{"formula": "SiC (ceramic, hot-pressed, 98% SiC, zero porosity, 873 K)", "source": "measured", "thermal conductivity [W/(m K)]": 55}
{"formula": "Cu (electrolytic, 293 K)", "source": "measured", "thermal conductivity [W/(m K)]": 393}
{"formula": "Ti2AlC (298 K)", "source": "measured", "thermal conductivity [W/(m K)]": 33}
{"formula": "(Sm0.5Gd0.5)2(Ti0.333Zr0.333Hf0.333)2O7 (Fd-3m, ceramic, pyrochlore, sintered, equimolar on each cation site)", "source": "measured", "thermal conductivity [W/(m K)]": 1.5}
{"formula": "AlN (ceramic, Ce3+-doped phosphor ceramic)", "source": "measured", "thermal conductivity [W/(m K)]": 90}
{"formula": "Co2MnSi (total, 1000 K)", "source": "measured", "thermal conductivity [W/(m K)]": 21}
{"formula": "Nd2Zr2O7 (Fd-3m, pyrochlore, 1473 K)", "source": "measured", "thermal conductivity [W/(m K)]": 1.6}
{"formula": "TaC (ceramic, 1400 K)", "source": "measured", "thermal conductivity [W/(m K)]": 40}
{"formula": "Bi (rhombohedral, 523 K)", "source": "measured", "thermal conductivity [W/(m K)]": 7.53}
{"formula": "SiO2 (amorphous, fused silica, 373 K)", "source": "measured", "thermal conductivity [W/(m K)]": 1.59}
{"formula": "BeO (ceramic, 99.5% BeO, 2.9 g/cm3, 373 K)", "source": "measured", "thermal conductivity [W/(m K)]": 193}
{"formula": "Zn (293 K)", "source": "measured", "thermal conductivity [W/(m K)]": 112.1}
{"formula": "Sn (body-centered tetragonal, 293 K)", "source": "measured", "thermal conductivity [W/(m K)]": 66.9}
{"formula": "CdGeAs2 (alternative value 4.18)", "source": "measured", "thermal conductivity [W/(m K)]": 6.69}
{"formula": "Si (cubic, 250 K)", "source": "measured", "thermal conductivity [W/(m K)]": 191}
{"formula": "AlN (reinforcement particles)", "source": "measured", "thermal conductivity [W/(m K)]": 150}
{"formula": "SrF2", "source": "measured", "thermal conductivity [W/(m K)]": 8}
{"formula": "Al (conductor-grade aluminium wire)", "source": "measured", "thermal conductivity [W/(m K)]": 236}
{"formula": "Dy (along a, 298 K)", "source": "measured", "thermal conductivity [W/(m K)]": 10.25}
{"formula": "KCl (sylvite, 373 K)", "source": "measured", "thermal conductivity [W/(m K)]": 4.92}
{"formula": "Sb2Te3 (film, co-evaporated film, 298 K)", "source": "measured", "thermal conductivity [W/(m K)]": 1.8}
{"formula": "C (amorphous, 1200 K)", "source": "measured", "thermal conductivity [W/(m K)]": 2.84}
{"formula": "TiC (ceramic, approximate, dense, depends on metal/carbon ratio, 298 K)", "source": "measured", "thermal conductivity [W/(m K)]": 30}
{"formula": "Al2O3 (sapphire, 300 K)", "source": "measured", "thermal conductivity [W/(m K)]": 47}